It takes around 4.6 eV to lift an electron across the band gap of LaMg0.6667Ta0.3333O3.

Magnesium germanium diphosphide (MgGeP₂) has a band gap of 2.0 eV.

The band gap of Mg0.27Zn0.73O is approximately 3.92 eV.

HgMg is a metal, with no band gap.